Laboratory data

formula & method & electron mass [m_e] \\
\hline
Si (composite average of the conduction band masses) & experiment & 0.26 \\
InSb (F-43m, zincblende, 300 K) & experiment & 0.0116 \\
Si (Fd-3m, diamond cubic, approximate) & experiment & 0.26 \\
P (black phosphorus, cyclotron mass, field perpendicular to ab plane, 10.4 meV) & experiment & 0.38 \\
Cd3As2 (amorphous, film, 6.6e+18 carriers per cm³, cyclotron mass, isotropic, average over samples, from 4.2 K and 20 K amplitudes, 4.2 K) & experiment & 0.1 \\
Si (Fd-3m, cubic diamond, density-of-states, 298 K) & experiment & 1.08 \\
Si (density-of-states, including all equivalent valleys) & experiment & 1.063 \\
GaP (cubic (Td), transverse) & experiment & 0.25 \\